| Compound | Eg (eV) |
|---|---|
| lithium orthothiostannate | 3.54 |
| InTlSnS4 | 1.8 |
| Cs2SnP2Se6 | 2.06 |
| Ag3Sn | 0 |
| dicalcium stannide (Ca2Sn) | 0.9 |
| caesium tin chloride | 2.8 |